According to lab measurements, Al2O3 (R-3c, at 5577 nm, sapphire, synthetic, in the basal plane, 297 K) has a refractive index of 1.5864.
In the laboratory, SiO2 (amorphous, fused quartz, visible light) shows a refractive index of 1.46.
In the laboratory, MgO (film, at 400 nm, thin buffer layer on Si) shows a refractive index of 1.708.
According to lab measurements, SnO2 (P42/mnm, at 589 nm, cassiterite, single listed index) has a refractive index of 2.